MgO ((100) face, effective fracture surface energy, may include plastic work, 293 K) | experimental | surface energy 1.15 J/m²
KCl ((100) face, NaCl structure) | experimental | surface energy 0.11 J/m²